In the laboratory, AuTeI (monoclinic) shows a monoclinic angle β of 106.3 °. In the laboratory, CrTiF5 (monoclinic, 298 K) shows a monoclinic angle β of 125.2 °. In the laboratory, Ca5(SiO4)2CO3 (paraspurrite) shows a monoclinic angle β of 90.58 °. According to lab measurements, MoO2 (tugarinovite) has a monoclinic angle β of 119.53 °. According to lab measurements, UBr3(H2O)6 (monoclinic) has a monoclinic angle β of 92.99 °. According to lab measurements, BaBiO3 (type 2 polymorph, monoclinic I2/m, synthesized or heat treated at 1125 C, 298 K) has a monoclinic angle β of 90.095 °. In the laboratory, CaSO4(H2O)2 (gypsum) shows a monoclinic angle β of 118.6 °. According to lab measurements, NaTiSi2O6 (pyroxene) has a monoclinic angle β of 106.78 °. According to lab measurements, KFeP2O7 (NaFeP2O7 (I) type) has a monoclinic angle β of 106.5 °. In the laboratory, Na7Rb(CoO3)2 shows a monoclinic angle β of 91.04 °. In the laboratory, CuV2O6(H2O)2 shows a monoclinic angle β of 91.04 °. In the laboratory, Mn6VSi5O18(OH) (medaite, mineral, some As substituting for V) shows a monoclinic angle β of 95.4 °. According to lab measurements, NaB3O5 (β, 295 K) has a monoclinic angle β of 90.5 °. In the laboratory, Ca2Mg5Si8O22(OH)2 (tremolite, I2/m setting) shows a monoclinic angle β of 106.6 °. In the laboratory, Al3Fe (monoclinic) shows a monoclinic angle β of 107.72 °. In the laboratory, KAl2(PO4)2(OH)(H2O)2 (tinsleyite, monoclinic) shows a monoclinic angle β of 103.16 °. In the laboratory, MgAl2(PO4)2(OH)2 (lazulite) shows a monoclinic angle β of 120.67 °. In the laboratory, Na9La(Ge2Se6)2 (monoclinic, 173 K) shows a monoclinic angle β of 107.1 °. In the laboratory, Cu5Zn4Te3O18 (monoclinic) shows a monoclinic angle β of 93.27 °. In the laboratory, NaFe(SO4)2 (monoclinic) shows a monoclinic angle β of 92.12 °. According to lab measurements, Mg3Si4O10(OH)2 (talc, monoclinic) has a monoclinic angle β of 99.5 °. In the laboratory, NaHSeO3 shows a monoclinic angle β of 105.11 °. In the laboratory, Ge(SeO3)2 (α, monoclinic) shows a monoclinic angle β of 90.995 °. According to lab measurements, Li3Eu2(BO3)3 has a monoclinic angle β of 103.7 °. According to lab measurements, ZnK4(P3O9)2(H2O)6 (originally described as tetrahydrate) has a monoclinic angle β of 124.41 °. According to lab measurements, La7O6(BO3)(PO4)2 (monoclinic) has a monoclinic angle β of 97.516 °. In the laboratory, K2Ca5(SO4)6(H2O) (görgeyite) shows a monoclinic angle β of 113.3 °. In the laboratory, SnPO3F shows a monoclinic angle β of 99.3 °. According to lab measurements, Y(OH)3 has a monoclinic angle β of 97.5 °. According to lab measurements, AsS (realgar) has a monoclinic angle β of 106.4 °. In the laboratory, YRh3B2 (ErIr3B2 type) shows a monoclinic angle β of 90.9 °. In the laboratory, Na2.6Zr2Si1.6P1.4O12 (powder, monoclinic NASICON) shows a monoclinic angle β of 123.8 °.